The band gap of La2PbSe4 (1.26 eV) is narrower than that of PbO2 (1.7 eV).